Reported measurements

Q: What Debye temperature has been measured for Al (calorimetric)?
A: 419 K.

Task: give the experimental result for AlSb (F-43m, zincblende, referred to 0 K, elastic, 0 K).
Answer: Debye temperature 295.4 K

Task: give the experimental result for Be.
Answer: Debye temperature 940 K

Task: give the experimental result for Ag (from isotropic elastic constants, elastic, 290 K).
Answer: Debye temperature 214 K

Task: give the experimental result for Si.
Answer: Debye temperature 674 K

Task: give the experimental result for Hg (solid, solid mercury, calorimetric).
Answer: Debye temperature 97 K

Task: give the experimental result for Nb (from heat capacity at T near half the Debye temperature, calorimetric).
Answer: Debye temperature 265 K

Q: What Debye temperature has been measured for Ag (from low-temperature elastic data, elastic)?
A: 235 K.